Values from experiment

[measured] Fe (saturation polarisation): saturation magnetisation = 2.2 T
[measured] Fe0.930Al0.070 (96.5Fe-3.5Al by weight): saturation magnetisation = 1.9 T
[measured] Fe (intrinsic saturation induction B-H): saturation magnetisation = 2.2 T
[measured] Fe0.532Ni0.468: saturation magnetisation = 1.6 T
[measured] Fe0.57Mn0.43 (film, body-centred tetragonal, strained 1.3 nm layers in superlattice with Ir(100), 10 K): saturation magnetisation = 0.63 T
[measured] Y3Fe4AlO12 (Ia-3d, garnet, 298 K): saturation magnetisation = 0.051 T
[measured] Co2MnSi (film, (110)-textured 100 nm film on V, annealed at 300 C, 298 K): saturation magnetisation = 1.1 T
[measured] Fe0.923Si0.077 (nominal 4% Si by weight, vacuum-melted): saturation magnetisation = 2 T
[measured] Ni0.423Fe0.352Co0.225 (magnetically annealed): saturation magnetisation = 1.5 T
[measured] Ni (Fm-3m, fcc): saturation magnetisation = 0.57 T
[measured] Fe (bcc, 298 K): saturation magnetisation = 2.1 T
[measured] Y3Fe4.4Al0.6O12 (polycrystal, garnet, 298 K): saturation magnetisation = 0.088 T
[measured] Co (film, fcc, 50 nm epitaxial on MgO(001), 298 K): saturation magnetisation = 1.8 T
[measured] Y1.64Lu0.3Eu0.1Ca0.96Ge0.96Fe4.04O12 (garnet): saturation magnetisation = 0.014 T
[measured] Co (extrapolated to 0 K, 0 K): saturation magnetisation = 1.8 T
[measured] Y2.3Bi0.7Fe4.25Al0.75O12 (film): saturation magnetisation = 0.086 T